Reported measurements

As measured, ZnO (wurtzite) is found to have a band gap of 3.2 eV. CdTe (F-43m, sphalerite, conduction minimum at Gamma) was studied experimentally, and its band gap equals 1.5 eV. SnSe2 was studied experimentally, and its band gap equals 1.0 eV. As measured, RbI is found to have a band gap of 6.1 eV. Pb2Nb2Se4O15 (monoclinic) was studied experimentally, and its band gap equals 3.15 eV. As measured, Ga2O3 (β, monoclinic, approximate) is found to have a band gap of 4.8 eV. GaAs (F-43m, zincblende, 300 K) was studied experimentally, and its band gap equals 1.43 eV. As measured, InSb is found to have a band gap of 0.22 eV. As measured, MgSe (F-43m, zincblende) is found to have a band gap of 4.0 eV. CuLaPbS3 (orthorhombic, approximate value) was studied experimentally, and its band gap equals 1.5 eV. MgO (approximate value) was studied experimentally, and its band gap equals 7.7 eV. As measured, Fe2O3 (300 K) is found to have a band gap of 2.1 eV.